Values from experiment

## SnO2 (1s, C 1s set at 284.9 eV, for O)
Lab-measured results
core-level binding energy: 530.1 eV